Reported measurements

TlCdF3 (Pm-3m, perovskite (cubic), Hill average from single-crystal constants, 298 K) by measurement -> longitudinal speed of sound 3.5 km/s
Y3Al5O12 (garnet, along [001]) by measurement -> longitudinal speed of sound 8.4 km/s